formula	standard entropy (measured) [cal/(mol K)]
UB12 (298 K)	33.4
VO2 (298 K)	12.3
Zn(OH)2 (ε, 298.15 K)	19.5
PbSeO4 (298 K)	40.1
LaC2 (298 K)	17
AgBr (Fm-3m, NaCl type, 298 K)	25.6
CuFe2O4 (298 K)	35.1
AlSb (ZnS type, 298 K)	15.53
Sb4O6 (II, cubic, 298 K)	52.8
Ca (α, 298 K)	9.97
BaO2(H2O)	25.1
PbSiO3 (298 K)	27
IrS2 (298 K)	14.7
Na2SiO3 (298 K)	27
B (crystalline, 298.16 K)	1.4033
CuCr2O4 (298 K)	31
PbWO4 (stolzite, tetragonal, 298 K)	40.2
SiO2 (P42/mnm, stishovite, 298 K)	6.13
NaHg (298 K)	25
NiO (298 K)	9.2
Ag2S (298 K)	34.3
Be2SiO4 (phenacite, 298.15 K)	15.37
YRe2 (298 K)	26.3
ZrN (298 K)	9.2
C (graphite, 298 K)	1.34
NaAlSi2O6 (jadeite, 298 K)	31.8
Tl (P63/mmc, hcp)	15.35
As2O3 (α, 298 K)	25.6
Mg(OH)2 (brucite, 298 K)	15.1
Ca3N2 (298 K)	25.4
NaIO3(H2O) (298 K)	38.8
BaSrTiO4 (equimolar solid solution of Ba2TiO4 and Sr2TiO4, 298.16 K)	45.8